formula	longitudinal speed of sound (lab-measured) [m/s]
Ni (unmagnetized, soft, 293 K)	5608
SN (along [020])	8300